| Compound | Eg (eV) |
|---|---|
| IrAsSb | 0.4 |
| UIr2 | 0 |